Experimental results

- PbBr2 (from exciton spectrum): band gap (experimental) 4.2 eV
- CdS (F-43m, zincblende, direct, 0 K): band gap (experimental) 2.5 eV
- CsI (approximate, undoped): band gap (experimental) 6.0 eV
- K2Cd3Te4: band gap (experimental) 2.3 eV
- Cs2AgBiBr6 (indirect): band gap (experimental) 1.9 eV
- SiC (P63mc, 6H, excitonic energy gap, 4.2 K): band gap (experimental) 3.0 eV
- HgIn2Te4 (I-4, defect chalcopyrite, structure assignment uncertain, 298 K): band gap (experimental) 0.9 eV
- CdTe (p-type electrode): band gap (experimental) 1.4 eV